Experimental results

composition & method & static permittivity \\
\hline
CdS (P63mc, wurtzite, along c, 290 K) & experiment & 8.9 \\
Al6Si2O13 (mullite) & experiment & 6.2 \\
CdTe (F-43m, zincblende) & experiment & 9.6 \\
Si (at 10 GHz, high-resistivity) & experiment & 11.9 \\
Be3Al2Si6O18 (beryl, static (infinite wavelength), along c) & experiment & 6.05 \\
PbZr0.52Ti0.48O3 (ceramic, 3.0 mol% K contamination, sintered density 7.20 g/cm3) & experiment & 995 \\
Ca0.7Nd0.3Ti0.7Al0.3O3 (Pnma, ceramic, orthorhombic perovskite, at microwave frequency) & experiment & 44 \\
Nb2O5 (Pbam, T, along needle axis) & experiment & 180 \\
HfO2 (amorphous, film, ALD film on Si, Pt electrode) & experiment & 23.2 \\
KH2PO4 (free (constant stress), along c) & experiment & 23.75 \\
Pb0.96La0.04(Zr0.65Ti0.35)0.99O3 (ceramic, PLZT 4/65/35) & experiment & 680 \\
CaF2 (298 K) & experiment & 7 \\
MgTa1.5Nb0.5O6 (ceramic, microwave frequency) & experiment & 27.9 \\
Pb0.89La0.11Zr0.45Ti0.55O3 (film, MOCVD film, 300-400 nm thick) & experiment & 600 \\
ZnO (hexagonal, point group 6mm, in the basal plane) & experiment & 8.3 \\
GaAs (zincblende) & experiment & 12.5 \\
TiO2 (Pbca, brookite, natural crystal) & experiment & 78 \\
C (Fd-3m, diamond, undoped) & experiment & 5.5 \\
Pb0.7Ca0.3ZrO3 (ceramic, microwave frequency) & experiment & 132 \\
SiO (film, at 1 kHz) & experiment & 5 \\
SrTiO3 (ceramic, 293 K) & experiment & 200 \\
GaAs (at 3 GHz, 300 K) & experiment & 12.9 \\
Mn2O3 (film, crystalline film) & experiment & 5.1 \\
BaTiO3 (constant stress (free), eps33, along c) & experiment & 168 \\